Laboratory data

Measurements on Sn (for Sb, in the basal plane, 466 to 499 K) yield an activation energy of diffusion of 123.1 kJ/mol.

Measurements on Cu (electrolytic copper, for H, 543 to 923 K) yield an activation energy of diffusion of 38.64 kJ/mol.